Measured properties

- Xe (solid): electron affinity (measured) 0.46 eV
- Xe (solid, from V0, the conduction band bottom relative to vacuum): electron affinity (measured) 0.4 eV